Measured properties

Researchers measured Au (at 640 nm, 583 K) and found that its reflectance is 94 %.
When Cr (at 550 nm, polished surface) is measured, the reflectance is 55 %.
When Ni (film, at 1500 nm, electrolytically deposited, normal incidence) is measured, the reflectance is 78.6 %.
Researchers measured CuFeS2 (I-42d, at 600 nm, chalcopyrite, mean, unpolarised light, natural ore grains) and found that its reflectance is 47.1 %.
When PtCu (at 589 nm, rhombohedral mineral, R1 of anisotropic section) is measured, the reflectance is 65.8 %.
Researchers measured Au (at 470 nm, native gold) and found that its reflectance is 36.4 %.
When Au ((110) face, at 12398 nm, electropolished) is measured, the reflectance is 99.5 %.
Researchers measured Ag3Sb (at 546 nm, dyscrasite, natural mineral, polished section) and found that its reflectance is 65 %.
When UO2 (at 589 nm, uraninite, natural mineral, may contain Th, Pb, rare earths) is measured, the reflectance is 13.6 %.
When Au (at 589 nm) is measured, the reflectance is 85.5 %.
Researchers measured W (at 4000 nm) and found that its reflectance is 95 %.
When Al (at 387.4 nm, 298 K) is measured, the reflectance is 92.43 %.